- CaCl2 (Pnnm, orthorhombic): melting point (experimental) 782 °C
- AlNa(SO4)2(H2O)12: melting point (experimental) 61 °C